Reported measurements

- Li0.90Ni0.4Mn0.4Co0.2O2 (R-3m, R-3m layered, electrode after calendar aging at 60 C): unit cell (measured) a = 2.85 Å, c = 14.32 Å
- PuOCl (tetragonal): unit cell (measured) a = 4.01 Å, c = 6.79 Å
- Al2Cu (I4/mcm, CuAl2 type): unit cell (measured) a = 6.05 Å, c = 4.87 Å
- SmOF (R-3m, rhombohedral): unit cell (measured) a = 3.91 Å, c = 19.45 Å
- Cr3B7O13Cl (boracite, 295 K): unit cell (measured) a = 12.12 Å
- NaMnSb (P4/nmm, powder): unit cell (measured) a = 4.48 Å, c = 7.55 Å
- CuSSe: unit cell (measured) a = 5.92 Å
- CsNO3 (Pa-3, high-temperature cubic, above 161 C): unit cell (measured) a = 8.98 Å
- Ho2Ni3B6 (298 K): unit cell (measured) c = 3.46 Å
- Ni9As3O16 (aerugite): unit cell (measured) a = 10.29 Å, b = 5.95 Å, c = 9.79 Å
- Mn1.5VTi0.5O4 (Fd-3m, spinel): unit cell (measured) a = 8.59 Å
- TiS (hP4): unit cell (measured) a = 3.3 Å